Laboratory data

compound	vacancy migration energy (measured) [eV]
NaCl (for Na)	0.78
Au (Fm-3m, fcc)	0.8
Si (doubly negative vacancy V2-, 70 to 85 K)	0.18
Pb (fcc)	0.54
Si (doubly negative vacancy, cryogenic temperatures)	0.18
NaF (for F)	1.54
Si (monovacancy, low-temperature form, after irradiation)	0.33
Ta (bcc)	0.7
CsBr (for Br)	0.27
Nb (Im-3m, bcc)	1
KCl (analysis without long-range Coulomb interactions, for K)	0.79
Si (diamond, neutral vacancy)	0.45